| composition | formation enthalpy [kJ/mol], experimental |
|---|---|
| Al2S3 (P63mc, hexagonal, 298 K) | -723.4 |
| UO2(NO3)2(H2O) (solid not well characterised, purity uncertain, 298.15 K) | -1663.8 |
| SnBr4 (298 K) | -377.4 |
| FeS (pyrrhotite, idealized FeS composition, 298 K) | -100 |
| Cs2U4O12 (298.15 K) | -5571.8 |
| CsI (cubic) | -349 |
| MnSe (α, 298.15 K) | -171.5 |
| (UO2)3(PO4)2(H2O)6 (298 K) | -7328.4 |
| K2O3 (298 K) | -523 |
| Fe3C (Pnma, cementite, 298 K) | 23 |
| P4O10 (298 K) | -2986 |
| BaCO3 (orthorhombic, 298 K) | -1217.5 |
| Cd3As2 (298 K) | -66.14 |
| TiRh (calorimetry at 1400 K) | -143 |
| CoCl2(H2O)6 | -2130 |
| HgS (298 K) | -53 |
| Ba(ClO4)2 | -807 |
| Li2O (cubic, 298.15 K) | -597.9 |
| (NH4)3Al5(PO4)8H6(H2O)18 (ammonium taranakite, 298 K) | -18533 |
| NiS (α, 298 K) | -94.14 |
| PCl5 (298 K) | -463.2 |
| YbCl3(H2O)6 (298 K) | -2846 |
| CaF2 (298 K) | -1211 |
| Na2UO4 (α, recommended average of five determinations, 298 K) | -1897.7 |